| formula | elastic constant C35 [GPa], experimental |
|---|---|
| Na0.396K0.005Mg0.537Ca0.550Fe0.072Cr0.022Ti0.007Mn0.001Al0.433Si1.971O6 (omphacite, hydrous, ~710 ppm water, 298 K) | 34.7 |
| CaSO4(H2O)2 (gypsum) | -7.5 |
| CoSO4(H2O)7 (monoclinic, 298 K) | -4.7 |